{"formula": "MoS2 (few-layer, 298 K)", "source": "lab-measured", "thermal conductivity [W/(m K)]": 52}
{"formula": "Al2O3 (ceramic, commercial cutting tool ceramic)", "source": "lab-measured", "thermal conductivity [W/(m K)]": 32.3}
{"formula": "VN (cubic)", "source": "lab-measured", "thermal conductivity [W/(m K)]": 11.2}
{"formula": "NaF (1000 K)", "source": "lab-measured", "thermal conductivity [W/(m K)]": 4.68}
{"formula": "LiLuF4 (I41/a, scheelite, along c, 300 K)", "source": "lab-measured", "thermal conductivity [W/(m K)]": 6.3}
{"formula": "Cu0.706Zn0.294 (30 wt% Zn, 293 K)", "source": "lab-measured", "thermal conductivity [W/(m K)]": 124}
{"formula": "IrAs3 (skutterudite, 300 K)", "source": "lab-measured", "thermal conductivity [W/(m K)]": 9}
{"formula": "(ZrO2)0.97(Y2O3)0.03 (ceramic, tetragonal, 373 K)", "source": "lab-measured", "thermal conductivity [W/(m K)]": 2}
{"formula": "Np (orthorhombic, 298 K)", "source": "lab-measured", "thermal conductivity [W/(m K)]": 6}
{"formula": "Fe (Armco iron, 298 K)", "source": "lab-measured", "thermal conductivity [W/(m K)]": 71.1}
{"formula": "Sn (298 K)", "source": "lab-measured", "thermal conductivity [W/(m K)]": 65.9}
{"formula": "Ag (annealed, >99.9% purity, 296 K)", "source": "lab-measured", "thermal conductivity [W/(m K)]": 418}
{"formula": "CaF2 (cubic, 309 K)", "source": "lab-measured", "thermal conductivity [W/(m K)]": 9.71}
{"formula": "La (polycrystal, 600 K)", "source": "lab-measured", "thermal conductivity [W/(m K)]": 18}
{"formula": "Al6Si2O13 (ceramic, mullite, corrected to zero porosity, 1273 K)", "source": "lab-measured", "thermal conductivity [W/(m K)]": 3.83}
{"formula": "ThO2 (cubic, 311 K)", "source": "lab-measured", "thermal conductivity [W/(m K)]": 15.1}
{"formula": "Si3N4 (ceramic, Y2O3 sintering aid, HIPed only, 298 K)", "source": "lab-measured", "thermal conductivity [W/(m K)]": 93}
{"formula": "Bi2S2.90Cl0.10 (polycrystal, orthorhombic, Cl-doped, textured sintered sample, perpendicular to pressing direction, total, 673 K)", "source": "lab-measured", "thermal conductivity [W/(m K)]": 0.45}
{"formula": "SiO2 (amorphous, fused silica)", "source": "lab-measured", "thermal conductivity [W/(m K)]": 1.45}
{"formula": "V (373 K)", "source": "lab-measured", "thermal conductivity [W/(m K)]": 32}
{"formula": "C (monolayer, graphene, CVD polycrystalline single layer, supported on PMMA, in the basal plane, 296 K)", "source": "lab-measured", "thermal conductivity [W/(m K)]": 743}
{"formula": "C (graphite, average, commercial material, 293 K)", "source": "lab-measured", "thermal conductivity [W/(m K)]": 42}
{"formula": "Zr0.2Ce0.2Hf0.2Ti0.2Sn0.2O2 (ceramic, fluorite, 298 K)", "source": "lab-measured", "thermal conductivity [W/(m K)]": 1.28}
{"formula": "K8In8Sn38 (Pm-3n, clathrate-I, 298 K)", "source": "lab-measured", "thermal conductivity [W/(m K)]": 1.3}